Laboratory data

[lab-measured] MnSiO3 (rhodonite): unit cell = c = 6.75 Å
[lab-measured] ZrBr4 (Pa-3, cubic): unit cell = a = 10.95 Å
[lab-measured] Ga2Se3 (β, tetragonal): unit cell = a = 5.49 Å, c = 5.41 Å
[lab-measured] Mg2Ti0.3Sn0.7O4 (Fd-3m, spinel): unit cell = a = 8.59 Å
[lab-measured] InOBr (FeOCl type): unit cell = a = 4.05 Å, b = 8.65 Å, c = 3.61 Å
[lab-measured] Ca3Al2O6(CaSO3)(H2O)11 (AFm, trigonal primitive): unit cell = a = 5.77 Å
[lab-measured] ScOCl (FeOCl type): unit cell = a = 3.46 Å, b = 3.96 Å, c = 8.18 Å
[lab-measured] MgCl2(H2O)6 (bischofite): unit cell = a = 9.92 Å, b = 7.16 Å, c = 6.11 Å
[lab-measured] Na5Ca2Al(PO4)4 (monoclinic): unit cell = a = 11.07 Å, b = 13.95 Å, c = 10.51 Å
[lab-measured] CuInS2 (I-42d, chalcopyrite, 298 K): unit cell = c = 11.13 Å
[lab-measured] Nb3Sn (Pm-3n, A15, bronze-processed wire filaments, fully reacted 700 C/290 h, 300 K): unit cell = a = 5.29 Å
[lab-measured] Eu2CuO4 (I4/mmm, ceramic, T', sintered 1100 C, argon annealed 885 C): unit cell = a = 3.9 Å, c = 11.9 Å
[lab-measured] CaCu3Ti4O12 (Im-3, cubic AA'3B4O12-type perovskite): unit cell = a = 7.39 Å
[lab-measured] Tb2O2Bi (I4/mmm, powder, ThCr2Si2 type, nominal starting composition Tb2O1.6Bi1.4): unit cell = a = 3.9 Å, c = 13.33 Å
[lab-measured] Ca2Al4Si4O15(OH)2(H2O)4 (partheite): unit cell = c = 9.31 Å
[lab-measured] KNbO3 (orthorhombic perovskite, Bmm2 setting, 298 K): unit cell = a = 5.7 Å, b = 3.97 Å, c = 5.72 Å
[lab-measured] PbNpF6 (P-3c1, LaF3 type): unit cell = a = 7.21 Å, c = 7.36 Å
[lab-measured] ZnY6Ge2S14: unit cell = a = 9.77 Å, c = 5.8 Å
[lab-measured] ThPd4 (Pm-3m, powder, L1_2 (Cu3Au type), 80 at.% Pd, annealed at 1000 C, Pd on some Th sites): unit cell = a = 4.11 Å
[lab-measured] ZnWO4 (wolframite, 298 K): unit cell = a = 4.69 Å, b = 5.72 Å, c = 4.92 Å
[lab-measured] Al3(PO4)(SO4)2(OH)2(H2O)14 (rossiantonite, triclinic): unit cell = b = 10.96 Å
[lab-measured] Sr(Zn0.5Re0.5)O3 (tetragonal perovskite): unit cell = a = 7.89 Å, c = 8.01 Å
[lab-measured] Hg3ClO (poyarkovite): unit cell = a = 18.82 Å, b = 9.02 Å, c = 16.79 Å
[lab-measured] Lu2O2Bi (I4/mmm, polycrystal, ThCr2Si2 type, near-ideal composition, 99.3 mol% pure): unit cell = a = 3.81 Å, c = 13.06 Å
[lab-measured] Sm3S4 (I-43d, Th3P4 type): unit cell = a = 8.52 Å
[lab-measured] PbThF6 (P63/mmc, LaF3 type (tysonite)): unit cell = a = 4.2 Å, c = 7.41 Å
[lab-measured] MnAs (hP4): unit cell = a = 3.72 Å
[lab-measured] Li0.648Zn0.2Ti0.5Mn0.05Fe1.598O4 (Fd-3m, ceramic, spinel, sintered 1373 K for 2 h, 98.9% main phase): unit cell = a = 8.37 Å
[lab-measured] Ni3Sn4 (powder, Ni3Sn4 type): unit cell = c = 5.21 Å
[lab-measured] Ba1.79Na0.89K0.06Ca0.03Fe0.18Al4.69Si11.25O32(H2O)12.8 (harmotome): unit cell = a = 9.85 Å, b = 14.1 Å, c = 8.68 Å
[lab-measured] Sr1.9Eu0.1FeMoO6 (Fm-3m, cubic double perovskite, 18.78% Fe/Mo antisite defects): unit cell = a = 7.89 Å
[lab-measured] S (α): unit cell = a = 10.48 Å, b = 12.92 Å, c = 24.55 Å